According to lab measurements, Bi has a heat of fusion of 2.755 kcal/mol.
In the laboratory, ZnSb shows a heat of fusion of 7.35 kcal/mol.